By experiment, one obtains for GeO2 (amorphous, 298 K) a Poisson's ratio of 0.209.
Measurements on NaCl (isotropic aggregate average, 600 K) yield a Poisson's ratio of 0.265.
By experiment, one obtains for Ge (diamond structure, along [100], 298 K) a Poisson's ratio of 0.26.
By experiment, one obtains for PbTiO3 (tetragonal perovskite) a Poisson's ratio of 0.2.
Measurements on CaF2 (Fm-3m, fluorite, Hill average from single-crystal constants, 293 K) yield a Poisson's ratio of 0.283.
Measurements on BeO (ceramic, 99.5% pure, density 2.86 g/cm3) yield a Poisson's ratio of 0.252.
Measurements on Si3N4 (ceramic, hot-pressed) yield a Poisson's ratio of 0.28.
Measurements on NaCl (Fm-3m, rock salt, Hill average from single-crystal constants, 300 K) yield a Poisson's ratio of 0.256.
Measurements on SiO2 (amorphous, film, derived from measured sound velocities) yield a Poisson's ratio of 0.16.
Measurements on BeO (ceramic, α, 99.5% pure, density 2.90 g/cm3) yield a Poisson's ratio of 0.26.
By experiment, one obtains for Pd77.5Ni6Si16.5 (amorphous) a Poisson's ratio of 0.4.
By experiment, one obtains for Ge (Fd-3m, diamond, 300 K) a Poisson's ratio of 0.27.